Values from experiment

BaMg2Fe16O27 (P63/mmc, W-type hexagonal ferrite) by measurement -> unit cell a = 5.906 Å, c = 32.915 Å
CrCoNi (polycrystal, fcc) by measurement -> unit cell a = 3.57 Å
Nd(Ti0.5W0.5)O4 (I41/a, scheelite) by measurement -> unit cell a = 5.235 Å, c = 11.375 Å
CaHg (Pm-3m, CsCl type) by measurement -> unit cell a = 3.759 Å
Tb(OH)3 (hexagonal) by measurement -> unit cell a = 6.28 Å, c = 3.57 Å
LiBi3O4Br2 (I4/mmm, LiBi3O4Cl2 type) by measurement -> unit cell a = 3.884 Å, c = 12.5 Å
FeMn2O4 (I41/amd) by measurement -> unit cell c = 8.799 Å
(NH4)2CdFe(NO2)6 (J2_1 or related) by measurement -> unit cell a = 10.3 Å
Tl2Ge2S5 (monoclinic) by measurement -> unit cell c = 8.8 Å
HoVB4 (YCrB4 type, 298 K) by measurement -> unit cell a = 5.968 Å
LaTa2Al20 by measurement -> unit cell a = 14.811 Å
Nd4W3O15 (P42/nmc) by measurement -> unit cell a = 9.92 Å, c = 12.5 Å
Cr2AlC (P63/mmc, Cr2AlC type) by measurement -> unit cell a = 2.862 Å, c = 12.832 Å
BaCo2(AsO4)2 (R-3) by measurement -> unit cell a = 5.007 Å, c = 23.491 Å
Li4Zr(S2O7)4 by measurement -> unit cell a = 18.285 Å, b = 7.401 Å, c = 16.589 Å
YbAsO4 (scheelite type) by measurement -> unit cell a = 4.94 Å, c = 11.17 Å